{"formula": "Ti (iodide titanium crystal bar)", "source": "experimental", "transverse speed of sound [km/s]": 3.1}
{"formula": "CaTiO3 (perovskite, isotropic aggregate)", "source": "experimental", "transverse speed of sound [km/s]": 5.07}
{"formula": "InP (F-43m, zincblende, along [111])", "source": "experimental", "transverse speed of sound [km/s]": 2.49}
{"formula": "BaF2 (polarised along [001], along [110], 298 K)", "source": "experimental", "transverse speed of sound [km/s]": 2.26}
{"formula": "NH4H2PO4 (tetragonal, along [100])", "source": "experimental", "transverse speed of sound [km/s]": 1.83}
{"formula": "KMg3AlSi3O10(OH)2 (phlogopite, displacement along [001]; density 2.80 g/cm3, along [110])", "source": "experimental", "transverse speed of sound [km/s]": 1.44}
{"formula": "FeS2 (pyrite)", "source": "experimental", "transverse speed of sound [km/s]": 5.05}
{"formula": "Mg2SiO4 (forsterite)", "source": "experimental", "transverse speed of sound [km/s]": 5}
{"formula": "Al (polarized along [1-10], along [110], 293 K)", "source": "experimental", "transverse speed of sound [km/s]": 2.86}
{"formula": "Be", "source": "experimental", "transverse speed of sound [km/s]": 8.98}
{"formula": "Ba8Al15Si31 (clathrate, sample A, 298 K)", "source": "experimental", "transverse speed of sound [km/s]": 3.5}
{"formula": "Mg2GeO4 (Pnma, polycrystal, olivine structure, bulk density 4.028 g/cm3)", "source": "experimental", "transverse speed of sound [km/s]": 4.4}
{"formula": "Ca0.75Fe4Sb12 (Im-3, polycrystal, filled skutterudite, 99% dense, hand milled and hot pressed, 298 K)", "source": "experimental", "transverse speed of sound [km/s]": 2.59}
{"formula": "SrCl2 (Fm-3m, fluorite, isotropic Hill average from single-crystal elastic constants, 300 K)", "source": "experimental", "transverse speed of sound [km/s]": 2.168}
{"formula": "In (293 K)", "source": "experimental", "transverse speed of sound [km/s]": 0.74}
{"formula": "RbF (Fm-3m, polycrystal, rock salt)", "source": "experimental", "transverse speed of sound [km/s]": 1.82}
{"formula": "LiNbO3 (along X)", "source": "experimental", "transverse speed of sound [km/s]": 4.8}
{"formula": "Ni (commercially pure)", "source": "experimental", "transverse speed of sound [km/s]": 2.972}
{"formula": "Bi12GeO20 (along [110])", "source": "experimental", "transverse speed of sound [km/s]": 1.8}
{"formula": "Ta (Hill average of single-crystal elastic constants, 300 K)", "source": "experimental", "transverse speed of sound [km/s]": 2.039}
{"formula": "W", "source": "experimental", "transverse speed of sound [km/s]": 2.9092}
{"formula": "NaI (cubic, polarised along [1-10], along [110], 298 K)", "source": "experimental", "transverse speed of sound [km/s]": 1.73}
{"formula": "AgCl (polarised along [1-10], along [110], 293 K)", "source": "experimental", "transverse speed of sound [km/s]": 1.47}
{"formula": "Mg2SiO4 (ringwoodite)", "source": "experimental", "transverse speed of sound [km/s]": 5.78}
{"formula": "NaBi(MoO4)2 (I41/a, scheelite type, quasi-shear mode, along [101])", "source": "experimental", "transverse speed of sound [km/s]": 2.45}
{"formula": "Fe2O3 (hematite)", "source": "experimental", "transverse speed of sound [km/s]": 4.27}
{"formula": "CaF2 (isotropic average)", "source": "experimental", "transverse speed of sound [km/s]": 3.64}
{"formula": "Gd (293 K)", "source": "experimental", "transverse speed of sound [km/s]": 1.677}
{"formula": "KBr0.765I0.235 (Fm-3m, rock salt, Hill average of single-crystal constants, 300 K)", "source": "experimental", "transverse speed of sound [km/s]": 1.602}
{"formula": "MgAl2O4 (spinel, along [100], 298 K)", "source": "experimental", "transverse speed of sound [km/s]": 6.54}
{"formula": "CsBr (Pm-3m, polycrystal, CsCl structure, derived from elastic constants and density, VRH average)", "source": "experimental", "transverse speed of sound [km/s]": 1.393}
{"formula": "Al2SiO5 (sillimanite, Voigt average from single-crystal constants)", "source": "experimental", "transverse speed of sound [km/s]": 5.417}